Experimental results

- GaN (most commonly reported level, approximate, for N vacancy): defect level below the conduction band (experimental) 0.24 eV
- HfO2 (film, nanocrystalline, localized band-edge state, uncertainty 0.2 eV, for grain-boundary bonding distortion): defect level below the conduction band (experimental) 0.6 eV
- Si (interstitial, for Cr): defect level below the conduction band (experimental) 0.22 eV
- Si (acceptor, for Co): defect level below the conduction band (experimental) 0.53 eV
- Si (donor, for Mg): defect level below the conduction band (experimental) 0.256 eV
- C (Fd-3m, film, diamond, donor, thermal activation energy, for P): defect level below the conduction band (experimental) 0.58 eV
- InP (donor, Ti4+/Ti3+, for Ti): defect level below the conduction band (experimental) 0.54 eV
- Si (charge transition (-/0), for vacancy-phosphorus complex): defect level below the conduction band (experimental) 0.43 eV
- GaP (isoelectronic trap (acceptor-like), N on P site, for N): defect level below the conduction band (experimental) 0.01 eV
- SiC (P63mc, 6H, acceptor, E1/E2 centre, for C vacancy): defect level below the conduction band (experimental) 0.45 eV
- Ge (double acceptor, A2- state, for Fe): defect level below the conduction band (experimental) 0.3 eV
- SiC (4H, EH7 centre, donor, n-type 20 um epilayer, for C vacancy): defect level below the conduction band (experimental) 1.537 eV